## CuCr2Te3I (Fd-3m, spinel)
Measured results
magnetic order: ferromagnetic

## MnTe (hexagonal layered cation lattice)
Measured results
magnetic order: antiferromagnetic

## NdFe11Ti (I4/mmm, polycrystal, ThMn12 type, 298 K)
Measured results
magnetic order: ferromagnetic

## Gd5Si2Ge2 (polycrystal)
Measured results
magnetic order: ferromagnetic